Reported measurements

| formula | resistivity [μΩ cm], experimental |
|---|---|
| ZrN (cubic) | 21 |
| Ho (hexagonal, 300 K) | 81.3 |
| CoSi2 (Fm-3m, film, CaF2 type, monocrystalline epitaxial film, approximate) | 10 |
| Cu (conductivity, pure, 273 K) | 1.58 |
| Fe (electromagnetic soft iron) | 10 |
| Zn (around room temperature) | 5.5 |
| K (given as conductivity, 273 K) | 6.25 |
| Cu0.89Al0.11 (polycrystal, 273 K) | 9.43 |
| TiC0.92 (pyrolytic, 298 K) | 200 |
| ZrB2 (298 K) | 9.7 |
| Mg (273.2 K) | 4.05 |
| Al (99.6% purity, 473 K) | 4.9 |
| Cu3Au (ordered, phonon part only, 298 K) | 2.9 |
| Zn (P63/mmc, hcp, along c, 298 K) | 6.15 |
| Sn (195 K) | 8.7719 |
| Cu (film, CVD film, deposited at 150-200 C) | 2 |
| Ta (Im-3m, bcc, 293 K) | 12.2 |
| CaRh1.2Sn4.5 (phase I, primitive cubic, 300 K) | 110 |
| Ca (electrical conductivity) | 3.36 |
| Ru (polycrystal, 1473.2 K) | 44.4 |
| Gd (ideal, residual resistivity subtracted, 273 K) | 127.5 |
| Fe (gamma, 1383 K) | 119 |
| Pd (293 K) | 10.8 |
| Ti (polycrystal, 273.2 K) | 39 |
| C8FeCl3 (conductivity, stage 1, along c, 300 K) | 100000 |
| Al (residual resistivity subtracted, 150 K) | 1.1 |
| Bi (footnoted temperature not shown) | 106.8 |
| U (α, along [100], 298 K) | 36.4 |
| Bi (electrical conductivity, 298 K) | 110 |
| Pt0.798Ir0.202 (Pt-20 wt% Ir, 293 K) | 32 |
| Mo (bulk) | 5.8 |
| Co70.3Fe4.7Si15B10 (amorphous, melt-quenched ribbon, field annealed, 298 K) | 134 |